Reported measurements

Sb2S3 (Pnma, at 700 nm, stibnite, R2, higher of the two polarised reflectances) by measurement -> reflectance 40.5 %
Si (at 10600 nm, typical value, 298 K) by measurement -> reflectance 30 %
NiTe2 (P-3m1, at 700 nm, melonite, R1 of bireflectance pair, polished section) by measurement -> reflectance 66.6 %
Al (at 1064 nm, polished surface) by measurement -> reflectance 95 %
Bi2S3 (Pnma, at 400 nm, bismuthinite, R2, higher of two polarisations) by measurement -> reflectance 49.6 %
Au (at 470 nm) by measurement -> reflectance 38.5 %
MoS2 (at 700 nm, molybdenite, minimum) by measurement -> reflectance 20 %
(GeTe)0.85Sn0.15 (film, at 633 nm, crystalline state) by measurement -> reflectance 62 %
Cu10Bi12S23 (C2/m, at 640 nm, cuprobismutite, R1, lower of bireflectance pair, natural mineral) by measurement -> reflectance 37 %
Al (at 9540 nm) by measurement -> reflectance 99 %
Se (P3121, at 460 nm, trigonal, along c) by measurement -> reflectance 38.8 %
PtSb2 (Pa-3, at 400 nm, geversite) by measurement -> reflectance 58.9 %
TlAg2Au3Sb10S10 (at 400 nm, criddleite, R1, lower reflectance of anisotropic section) by measurement -> reflectance 40.6 %
Be3Al2Si6O18 (at 22000 nm, beryl, natural crystal, South West Africa, along c) by measurement -> reflectance 58.5 %
Cd (at 410 nm) by measurement -> reflectance 78 %
PbMoO4 (at 450 nm, wulfenite, along c) by measurement -> reflectance 17 %